[experimental] Cs2LiHoCl6 (Fm-3m, elpasolite (cubic K2NaAlF6 type)): unit cell = a = 10.47 Å
[experimental] Ni3Sn (P63/mmc, LT, Mg3Cd type): unit cell = a = 5.297 Å
[experimental] K2FeC60 (powder, fcc, nominal composition, from Fe2+ chloride): unit cell = a = 14.24 Å
[experimental] CdAl2Te4 (defect chalcopyrite (uncertain), 298 K): unit cell = a = 6.011 Å, c = 12.21 Å
[experimental] MgTb2S4 (MnY2S4 type): unit cell = a = 12.62 Å, b = 12.74 Å, c = 3.78 Å
[experimental] N2 (Pa-3, α-N): unit cell = a = 5.659 Å
[experimental] Re2P (orthorhombic): unit cell = a = 5.54 Å, b = 2.939 Å, c = 10.04 Å
[experimental] Na2B4O5(OH)4(H2O)2.667 (R32, tincalconite): unit cell = a = 11.09 Å, c = 21.07 Å
[experimental] TbOBr (P4/nmm, PbFCl type): unit cell = a = 3.891 Å, c = 8.219 Å
[experimental] Ni3Pb2S2 (R-3m, shandite): unit cell = a = 5.565 Å, c = 13.631 Å
[experimental] Ba2CeIrO6: unit cell = a = 5.966 Å, b = 5.957 Å, c = 8.427 Å
[experimental] BaSn2S3 (monoclinic): unit cell = a = 6.139 Å, b = 13.493 Å, c = 12.235 Å